Experimental results

formula	linear thermal expansion coefficient (experimental) [10⁻⁶/K]
Ti (298 to 673 K)	9.7